Measured properties

## LaMn0.5Ru0.5O3 (perovskite, pseudocubic subcell, cube root of volume per formula unit)
Lab-measured results
unit cell: a = 3.92 Å

## LiFeAs (P4/nmm)
Lab-measured results
unit cell: a = 3.76 Å

## AgF2 (AgF2 type)
Lab-measured results
unit cell: a = 5.07 Å, b = 5.53 Å, c = 5.81 Å

## Ba7.98Ga15.56In0.35Sn30.09 (I-43m, 3e+19 carriers per cm³, type-VIII clathrate, n-type, 300 K)
Lab-measured results
unit cell: a = 11.611 Å